Experiment gives Si (for Fe-In pair) a defect level above the valence band of 160 meV.

Experiments find that Si (acceptor, optical ionization energy, for In) has a defect level above the valence band of 156 meV.

Experiment gives GaP (acceptor, Cr3+ (d3), for Cr) a defect level above the valence band of 1125 meV.

Experiments find that ZnO (film, acceptor, thermal activation energy, compensation ratio about 0.8, for N) has a defect level above the valence band of 100 meV.

Experiments find that SiC (R3m, 15R, acceptor, cubic-like site, for Ga) has a defect level above the valence band of 305 meV.

Experiment gives CuInSe2 (acceptor, from free-to-bound line with gap 1.058 eV, for Cu vacancy, 1.5 K) a defect level above the valence band of 57 meV.

Experiment gives GaAs (for Si) a defect level above the valence band of 35.2 meV.

Experiments find that GaP (acceptor, P site, low concentration, for C) has a defect level above the valence band of 54 meV.

Experiment gives GaAs (for Fe) a defect level above the valence band of 500 meV.

Experiment gives CuInSe2 (chalcopyrite, acceptor, for Cu on In antisite) a defect level above the valence band of 100 meV.

Experiment gives InN (film, acceptor, approximate, low temperature, for Mg) a defect level above the valence band of 61 meV.

Experiment gives GaAs (F-43m, zincblende, acceptor, for Sn) a defect level above the valence band of 167 meV.

Experiment gives GaN (acceptor activation energy, for Mg) a defect level above the valence band of 215 meV.

Experiment gives InP (shallow acceptor, cation site, for Mg) a defect level above the valence band of 41 meV.

Experiment gives Ge (acceptor, for Ga) a defect level above the valence band of 11.07 meV.

Experiments find that Si (acceptor, 0/-, substitutional, for Al) has a defect level above the valence band of 68 meV.

Experiment gives GaAs (deep level, one of three listed, for Cu) a defect level above the valence band of 240 meV.

Experiment gives ZnSe (acceptor, substitutional, for Li) a defect level above the valence band of 114 meV.

Experiments find that GaAs (film, acceptor, apparent activation energy of hole emission, for Fe) has a defect level above the valence band of 590 meV.

Experiment gives GaN (acceptor activation energy, approximate, for Mg) a defect level above the valence band of 170 meV.

Experiments find that GaN (acceptor, optical ionization energy, for Mg) has a defect level above the valence band of 221 meV.

Experiments find that Ge (double acceptor, Sb doped, gamma-irradiated at 280 K, for divacancy-donor complex) has a defect level above the valence band of 120 meV.

Experiment gives GaN (acceptor on Ga site, low concentration, for Cd) a defect level above the valence band of 550 meV.

Experiments find that In0.53Ga0.47As (shallow acceptor, doping 5e17 cm-3, for Cd) has a defect level above the valence band of 6.1 meV.